## CdGeAs2 (nonlinear coefficient)
Experimental results
second-harmonic coefficient: 236 pm/V

## Ba2NaNb5O15 (at 1064 nm, d31)
Experimental results
second-harmonic coefficient: -13 pm/V

## KH2PO4 (at 1060 nm, d14 (xyz))
Experimental results
second-harmonic coefficient: 0.49 pm/V

## Gd2(MoO4)3 (at 1064 nm, d33)
Experimental results
second-harmonic coefficient: 0.05 pm/V

## BeO (at 1064 nm, d33, relative to quartz d11)
Experimental results
second-harmonic coefficient: -0.2 pm/V

## LiNbO3 (at 1064 nm, d333 (d33))
Experimental results
second-harmonic coefficient: 25.2 pm/V

## LiNbO3 (at 1064 nm, 3m, d31)
Experimental results
second-harmonic coefficient: -5.3 pm/V

## NH4H2PO4 (at 694.3 nm, d36)
Experimental results
second-harmonic coefficient: 0.59 pm/V